Reported measurements

compound & method & Grüneisen parameter \\
\hline
C (diamond, 298 K) & experiment & 1.1 \\
W & experiment & 1.6 \\